Measured properties

RhP3 (Im-3, skutterudite, shorter edge of pnicogen ring, for P-P) | experimental | bond length 2.227 Å
Rb2(Pt(CN)4)(FHF)0.40 (I4/mcm, for Pt-Pt, along c) | experimental | bond length 2.798 Å
Bi4In2Pb4S13 (shortest of several, for Pb-S) | experimental | bond length 2.917 Å
MnBi (NiAs type, for Mn-Bi) | experimental | bond length 2.91 Å
Sr (α, cF4, for Sr-Sr, 298 K) | experimental | bond length 4.302 Å
ZrP (α, for Zr-P) | experimental | bond length 2.632 Å
K5As3O10 (non-bridging O, for As-O) | experimental | bond length 1.65 Å
ZrCl (R-3m, 3R, shortest metal-metal distance, approximate, for Zr-Zr) | experimental | bond length 3.09 Å
Mn7(OH)8(AsO4)2 (allactite, Mn(4) site, to hydroxyl, shortest, for Mn-O) | experimental | bond length 2.065 Å
VOSO4 (Pnma, short vanadyl V=O bond, for V-O) | experimental | bond length 1.594 Å
PtCl4(SCl2)2 (P21/c, for Pt-Cl) | experimental | bond length 2.31 Å
Hg2GeO4 (Fddd, thenardite type, shortest of three Hg-O distances, for Hg-O) | experimental | bond length 2.08 Å
ICl (β, intramolecular, second of two inequivalent molecules, for I-Cl) | experimental | bond length 2.351 Å
NiP3 (Im-3, skutterudite, longer side of pnicogen rectangle, for P-P) | experimental | bond length 2.283 Å
CuAs2O4 (P42/mbc, trippkeite, four short bonds of distorted octahedron, for Cu-O) | experimental | bond length 1.945 Å
Pt (Fm-3m, A1 (cubic closest-packed), for Pt-Pt) | experimental | bond length 2.769 Å
Pt2(NH3)4(OH)2(NO3)2 (P-1, for Pt-N) | experimental | bond length 2.02 Å
C (P63/mmc, graphite, listed as atomic diameter, for C-C) | experimental | bond length 1.42 Å
Pt (fcc, for Pt-Pt) | experimental | bond length 2.76 Å
Be(BH4)2 (tetragonal, to bridging BH4 groups, for Be-B, 293 K) | experimental | bond length 2 Å
CsI (for Cs-I, 298 K) | experimental | bond length 3.95 Å
NbOBr2 (longer of two Nb-O distances, for Nb-O) | experimental | bond length 2.1 Å
Cs3Nb2I9 (metal-metal double bond in Nb2X9 dimer, for Nb-Nb) | experimental | bond length 2.96 Å
YOCl (P4/nmm, PbFCl type, for Y-O) | experimental | bond length 2.284 Å
GaU (oC32, for Ga-U) | experimental | bond length 2.61 Å
Na2Ca14Si22Al2O58(OH)8(H2O)6 (reyerite, average over Ca coordination polyhedra, for Ca-O) | experimental | bond length 2.432 Å
Pr2Si2O7 (RE Di A, mean over 7-coordinated Pr site, for Pr-O) | experimental | bond length 2.48 Å
CuCl (tetrahedrally coordinated structure, for Cu-Cl) | experimental | bond length 2.35 Å
K3W2Cl9 (for W-W) | experimental | bond length 2.42 Å
FeSO4(OH)(H2O)2 (Pnma, parabutlerite, shortest Fe-O, for Fe-O) | experimental | bond length 1.965 Å
Eu4B4O11F2 (C2/c, shortest Eu-F, Eu1 site, for Eu-F, 293 K) | experimental | bond length 2.453 Å
VF4 (ZrCl4 type, shortest of the inequivalent bonds, for V-F) | experimental | bond length 1.696 Å